Values from experiment

| formula | transverse speed of sound [m/s], measured |
|---|---|
| Al (polycrystal, fcc) | 3109 |
| NaCN (Fm-3m, cubic, NaCl type (NaCN I), fast transverse mode, along [110], 353 K) | 1967 |
| Fe3O4 (Fd-3m, magnetite, inverse spinel, along [100]) | 3496 |
| SiO2 (amorphous, 293 K) | 3765 |
| LiNbO3 (R3c, quasi-transverse, polarised along Z, along Y) | 4494.3 |
| In (polarised [010], from elastic constants and density, along [100]) | 1290 |
| PbTe (300 K) | 1610 |
| Au (hard-drawn, 293 K) | 1200 |
| Zn4Si2O7(OH)2(H2O) (hemimorphite, single observed shear mode, near a-c plane; along = direction cosines, along [0.812,-0.009,-0.583], 298 K) | 2951 |
| Cu0.7Zn0.3 (brass, 70% Cu 30% Zn) | 2110 |
| Al2O3 (density 3.7 g/cm3, not fully dense) | 5900 |
| Al (approximate typical value, 298 K) | 3100 |